Experimental results

Measurements on Nb2O5 yield a heat of fusion of 101.3 kJ/mol.

By experiment, one obtains for Re a heat of fusion of 33 kJ/mol.

By experiment, one obtains for BeO a heat of fusion of 63.178 kJ/mol.

By experiment, one obtains for Zn (hcp) a heat of fusion of 7.2 kJ/mol.